Reported measurements

Experiments find that MnFe2O4 (Fd-3m, spinel, 293 K) has a magnetic anisotropy constant of -0.0028 MJ/m³.